Measured properties

## Tl0.5Pb0.5Sr2CaCu2O7 (tetragonal)
Measured results
superconducting temperature: 80 K

## Pb
Measured results
superconducting temperature: 7.3 K

## YBaSrCu3O7 (Pmmm, maximum value)
Measured results
superconducting temperature: 84 K

## Mo0.65Re0.35 (film, approximate, sputtered, film contains A15 phase)
Measured results
superconducting temperature: 15 K

## CeCu2Si2 (sample 3)
Measured results
superconducting temperature: 0.65 K

## Tl2Ba2CaCu2O8 (2212)
Measured results
superconducting temperature: 115 K

## Mo6S6Br2
Measured results
superconducting temperature: 13.8 K

## Nb0.75Ti0.25
Measured results
superconducting temperature: 9.8 K

## TlBa2CaCu2O7 (ceramic, 1212, as-sintered in O2, overdoped)
Measured results
superconducting temperature: 80 K

## YBa2(Cu0.984Zn0.016)3O7
Measured results
superconducting temperature: 73 K

## Al
Measured results
superconducting temperature: 1.178 K

## In (tetragonal)
Measured results
superconducting temperature: 3.38 K

## Sr0.8La0.2FFeAs (1111)
Measured results
superconducting temperature: 36 K

## MgB2 (approximate)
Measured results
superconducting temperature: 40 K

## Ta0.025Ti0.975 (hexagonal)
Measured results
superconducting temperature: 1.3 K

## Zr
Measured results
superconducting temperature: 0.54 K

## TaC (Fm-3m, B1 (NaCl), maximum reported, may be off-stoichiometric)
Measured results
superconducting temperature: 10.1 K

## Ir0.80Rh0.20 (nominal value)
Measured results
superconducting temperature: 0.03 K

## YBa2Cu3O7 (triple perovskite-related)
Measured results
superconducting temperature: 90 K

## Hf21Nb25Ti15V15Zr24 (polycrystal, bcc, annealed at 800 C, zero resistivity)
Measured results
superconducting temperature: 5.3 K

## Zr (amorphous, approximate, strongly disordered)
Measured results
superconducting temperature: 3 K

## PdAuScAl (polycrystal, onset, in 2.5 mT, Pd-Au disordered)
Measured results
superconducting temperature: 2.9 K

## PrRu4Sb12 (Im-3, filled skutterudite, zero field)
Measured results
superconducting temperature: 1.1 K

## Mo0.2Re0.2Ru0.2Rh0.2Pt0.2 (polycrystal, hcp, 50% resistive transition)
Measured results
superconducting temperature: 0.82 K

## NbN (maximum reported value)
Measured results
superconducting temperature: 16 K

## Au0.25Sb0.75 (Pm-3m, simple cubic, metastable phase)
Measured results
superconducting temperature: 6.7 K

## SrPd2Ge2 (I4/mmm, ThCr2Si2 type)
Measured results
superconducting temperature: 3.12 K

## Zr0.95Sc0.05 (approximate value)
Measured results
superconducting temperature: 0.06 K

## (V0.918Ti0.082)3Ga (Pm-3n, Cr3Si type)
Measured results
superconducting temperature: 13.4 K

## Zr2Rh
Measured results
superconducting temperature: 11.2 K

## RbCa2Fe4As4F2 (I4/mmm, 12442 type, maximum Tc)
Measured results
superconducting temperature: 30 K

## YBa2Cu3O7 (oxygen content slightly below 7)
Measured results
superconducting temperature: 93 K